[experimental] LiNbO3 (at 500 nm, r42 = r51): Pockels coefficient = 30 pm/V
[experimental] Bi12SiO20 (at 633 nm): Pockels coefficient = 5 pm/V
[experimental] LiNbO3 (at 3390 nm, trigonal (3m), r22, unclamped): Pockels coefficient = 3.1 pm/V
[experimental] Ba0.25Sr0.75Nb2O6 (tetragonal (4mm), r33, low frequency): Pockels coefficient = 1340 pm/V
[experimental] CdS (at 3390 nm, hexagonal, r51, unclamped): Pockels coefficient = 2 pm/V
[experimental] CdS (at 633 nm, hexagonal (6mm), r13, clamped): Pockels coefficient = 1.1 pm/V
[experimental] KNbO3 (at 633 nm, orthorhombic perovskite, r51, clamped, 295 K): Pockels coefficient = 28 pm/V
[experimental] ZnSe (at 550 nm, r41, 298 K): Pockels coefficient = 2 pm/V
[experimental] ZnO (P63mc, at 630 nm, wurtzite, r13, clamped, magnitude; sign opposite to r33): Pockels coefficient = 1.4 pm/V
[experimental] ZnSe (at 10600 nm, cubic (-43m), r41, unclamped): Pockels coefficient = 2.2 pm/V
[experimental] BaTiO3 (at 633 nm, tetragonal, r33, clamped, 296 K): Pockels coefficient = 41 pm/V
[experimental] CdS (at 3390 nm, hexagonal 6mm, rc = r33 - (no/ne)^3 r13, unclamped): Pockels coefficient = 6.4 pm/V